composition	not stated hardness (measured) [GPa]
ZrB2 (hot hardness, 573 K)	12